Measured properties

By experiment, one obtains for ZnSiP2 (I-42d, LO, 298 K) a highest zone-centre phonon of 518 cm⁻¹.
By experiment, one obtains for GaN (P63mc, wurtzite, E1(LO), 300 K) a highest zone-centre phonon of 743 cm⁻¹.